[measured] CuO (monoclinic, onset of incommensurate helical order; commensurate antiferromagnetic below 212 K): Néel temperature = 231 K
[measured] YBa2(Cu0.92Fe0.08)3O7 (powder, superconducting sample, slow-cooled in oxygen, from disappearance of hyperfine splitting): Néel temperature = 15 K